Values from experiment

## GaN (film, 5e+17 carriers per cm³, n-type, sputtered Cu, ideality factor 1.2, with Cu, 298 K)
Lab-measured results
Schottky barrier for electrons: 1.1 eV

## CdSe (vacuum-cleaved, with Au)
Lab-measured results
Schottky barrier for electrons: 0.49 eV

## AgCl (evaporated Ag contact, photoelectric threshold and Fowler analysis, with Ag)
Lab-measured results
Schottky barrier for electrons: 1.1 eV

## Si ((100) face, n-type Si, polycrystalline silicide, with CoSi2)
Lab-measured results
Schottky barrier for electrons: 0.65 eV

## GaN (n-type, chemically cleaned, air-exposed, with Ni)
Lab-measured results
Schottky barrier for electrons: 0.8 eV

## ZnO ((000-1) face, remote oxygen plasma cleaned, ideality factor 1.2, with Pd)
Lab-measured results
Schottky barrier for electrons: 0.68 eV

## GaN (film, n-type, MOVPE epilayer, with Ni)
Lab-measured results
Schottky barrier for electrons: 0.91 eV

## In0.1Ga0.9N (film, 6e+17 carriers per cm³, n-type, as-deposited contact, with Ir)
Lab-measured results
Schottky barrier for electrons: 0.79 eV

## SiC (4H, approximate value, with Ni)
Lab-measured results
Schottky barrier for electrons: 1.5 eV

## Si (type-A epitaxial interface, with NiSi2)
Lab-measured results
Schottky barrier for electrons: 0.65 eV

## GaP ((001) face, n-type, not corrected for image-force lowering, with Pt)
Lab-measured results
Schottky barrier for electrons: 1.4 eV

## Si (n-type, doping below 1e17 cm-3, with Pd2Si)
Lab-measured results
Schottky barrier for electrons: 0.74 eV